Values from experiment

MgI2 (298 K) was studied experimentally, and its standard entropy equals 130 J/(mol K).